Reported measurements

When Fe2SiO4 (Pnma, fayalite, pure synthetic) is measured, the density is 4.4 g/cm³. Researchers measured Mg0.6Fe0.4SiO3 (orthorhombic pyroxene (hypersthene)) and found that its density is 3.5 g/cm³. When NiAs (niccolite) is measured, the density is 7.7 g/cm³. When NbBr5 (powder, orthorhombic, X-ray density from lattice parameters) is measured, the density is 4.4 g/cm³.